Reported measurements

composition & method & work function [eV] \\
\hline
W (Richardson work function, ribbon surface 3 deg off (311) and 7.5 deg off (211)) & experiment & 4.2 \\
Ca12Al14O32 (C12A7 electride, high electron concentration) & experiment & 2.4 \\
As (amorphous, 300 K) & experiment & 4.7 \\
Cs7O (approximate) & experiment & 1.8 \\
Hf (value at 0 K) & experiment & 3.6 \\
In & experiment & 4.2 \\
Sn & experiment & 4.4 \\
Ge & experiment & 4.7 \\
Ru ((001) face) & experiment & 5.5 \\